Values from experiment

When Ca5(SiO4)2CO3 (at 589 nm, paraspurrite) is measured, the refractive index is 1.7.
When MgAl2O4 (Fd-3m, at 589 nm, spinel, average index) is measured, the refractive index is 1.7.
Researchers measured Si3N4 (amorphous, film, antireflection coating) and found that its refractive index is 1.9.
When Si (at 500 nm) is measured, the refractive index is 4.3.